compound & method & formation enthalpy [kcal/mol] \\
\hline
Na3AlF6 (powder, cryolite, 298.15 K) & experiment & -792.76 \\
ReO2(H2O)2 (precipitated, 298 K) & experiment & -236 \\
H3PO3 & experiment & -228.9 \\
(NH4)2SO4 (298 K) & experiment & -281.74 \\